Experimental results

MoC (hcp) was studied experimentally, and its density equals 8.58 g/cm³.